Values from experiment

According to lab measurements, TiH2 (for Ti-H) has a bond length of 1.9 Å. According to lab measurements, La (Fm-3m, β, fcc, phase stable above 613 K, for La-La) has a bond length of 3.8 Å.